formula, source, birefringence
K2Si2O5(H2O) (at 589 nm), measured, 0.03